- Ho2O3 (for Ho-O): bond length (experimental) 2.28 Å
- CaAl2SiO6 (C2/c, Ca-Tschermaks, C-centered clinopyroxene, mean of 8, M2 site, for Ca-O): bond length (experimental) 2.46 Å
- Sb (for Sb-Sb): bond length (experimental) 2.91 Å
- LiKNa2Fe2Ti2Si8O24 (neptunite, mean over octahedral Li-O distances, for Li-O): bond length (experimental) 2.11 Å
- PdP2 (C2/c, PdP2 type, one of two distances, for P-P, 298 K): bond length (experimental) 2.201 Å
- KB5O8(H2O)4 (mean over BO4 tetrahedra, for B-O): bond length (experimental) 1.477 Å
- TiTe (P63/mmc, NiAs type, for Ti-Te): bond length (experimental) 2.73 Å
- Na2CO3 (β, for C-O): bond length (experimental) 1.293 Å
- AuIn2 (Fm-3m, fluorite, for Au-In): bond length (experimental) 2.81 Å
- PrNiO3 (powder, shorter Ni-O shell, about 4 of 6 neighbours, metallic phase, for Ni-O, 300 K): bond length (experimental) 1.91 Å
- MnP4 (C2/c, 8L monoclinic, average, P atoms with two P neighbours, for P-P): bond length (experimental) 2.228 Å
- Cr2GeC (P63/mmc, H-phase, for Ge-Ge): bond length (experimental) 2.95 Å
- Na12Mg7(SO4)13(H2O)15 (R-3, loeweite, shortest Mg-O, for Mg-O): bond length (experimental) 2.007 Å
- Mn0.33NbS2 (P6322, for Mn-S): bond length (experimental) 2.519 Å
- K2GeF6 (hexagonal, 3 of the 12 F neighbours of K, for K-F): bond length (experimental) 2.86 Å
- CsPbI3 (yellow low-temperature form, NH4CdCl3 type, shortest of three Pb-I distances in distorted octahedron, for Pb-I): bond length (experimental) 3.01 Å
- MgO (Fm-3m, NaCl type, for Mg-O, 298 K): bond length (experimental) 2.1 Å
- BaAg2SnSe4 (I222, shorter of two Ba-Se distances, for Ba-Se): bond length (experimental) 3.41 Å
- K4(HNPO2)4(H2O)4 (mean P-O length, for P-O): bond length (experimental) 1.5 Å
- Dy2O3 (Ia-3, Tl2O3 type, for Dy-O): bond length (experimental) 2.25 Å
- UMn2Si2 (I4/mmm, ThCr2Si2 type, for U-Mn): bond length (experimental) 3.234 Å
- TiCu3 (β, oP8, for Ti-Cu): bond length (experimental) 2.58 Å
- Mg1.93Mn1.07BO5 (Pbam, ludwigite, for B-O): bond length (experimental) 1.393 Å
- AlMgBO4 (Pnma, olivine type, T-O(2) bond of tetrahedron, for B-O): bond length (experimental) 1.5824 Å